BaTiO3 (at 1058 nm, d33, 298 K) by measurement -> second-harmonic coefficient 5.5 pm/V